[measured] Ba(NO2)2(H2O) (hexagonal): piezoelectric coefficient d15 = -1.03 pC/N
[measured] CdS (P63mc, greenockite): piezoelectric coefficient d15 = -11.91 pC/N
[measured] KLiSO4: piezoelectric coefficient d15 = 0.9 pC/N
[measured] LiNbO3 (R3c): piezoelectric coefficient d15 = 68 pC/N
[measured] Na0.475Bi0.475Ba0.05TiO3 (rhombohedral, [001]c-poled, multidomain): piezoelectric coefficient d15 = 162 pC/N
[measured] ZnO (Li-doped, high resistivity, 800 C annealed): piezoelectric coefficient d15 = -11.34 pC/N
[measured] ZnO (P63mc, wurtzite): piezoelectric coefficient d15 = -8.3 pC/N
[measured] Pb(Zn0.33333Nb0.66667)0.955Ti0.045O3 (298 K): piezoelectric coefficient d15 = 140 pC/N
[measured] KB5O8(H2O)4 (orthorhombic): piezoelectric coefficient d15 = 4.7 pC/N
[measured] CdSe: piezoelectric coefficient d15 = -10.51 pC/N
[measured] BaTiO3 (ceramic, poled ceramic, 298 K): piezoelectric coefficient d15 = 260 pC/N
[measured] BaTiO3 (tetragonal, single-domain, 298 K): piezoelectric coefficient d15 = 392.3 pC/N